Laboratory data

formula	elastic constant C33 (measured) [GPa]
LiNbO3 (constant electric field)	242.4
CaMoO4 (tetragonal, 298 K)	128.2
C (graphite)	38.7
Te	70.8
H2O (hexagonal ice, 250 K)	15.15
Ba2NaNb5O15 (orthorhombic, constant electric field)	135
Fe2SiO4 (300 K)	239.1
Co (P63/mmc, hcp, 298 K)	357.4
GaPO4 (low-temperature form, point group 32, 298 K)	102.13
CaCO3 (R-3c, calcite)	85.2
(NH4)2SO4 (293 K)	35.34
Sn (tetragonal, 293 K)	87
TiO2 (P42/mnm, rutile, 573 K)	459.2
ZnO (hexagonal (6mm))	211
Mn2SiO4 (400 K)	203.9
Cd (P63/mmc, hcp, 293 K)	50.8
MgSiO3 (enstatite, orthorhombic, adiabatic, 298 K)	214
BaSO4 (barite, 308 K)	111.38
SiO2 (α-quartz, constant field)	105.78
InSe	36
Ru (P63/mmc, hcp, 298 K)	624.2
Mg2GeO4 (olivine, 298 K)	217
Co (hexagonal, adiabatic, 298 K)	358.1
CeIrIn5 (295 K)	138.8